Values from experiment

B (1200 K) by measurement -> thermal conductivity 5.19 W/(m K)
GeTe (p-type, Bi-doped, 800 K) by measurement -> thermal conductivity 2.2 W/(m K)
ThO2 (ceramic, typical insulator ceramic) by measurement -> thermal conductivity 13.8 W/(m K)
Tl9BiTe6 (lattice part, zone-refined, p-type, 298 K) by measurement -> thermal conductivity 0.39 W/(m K)